Experimental results

compound & method & band gap [eV] \\
\hline
Tm2S3 (cubic) & experiment & 2.43 \\